Values from experiment

Zr (for Cr, 1173 to 1473 K) by measurement -> activation energy of diffusion 134 kJ/mol
Cu (for Zn) by measurement -> activation energy of diffusion 184 kJ/mol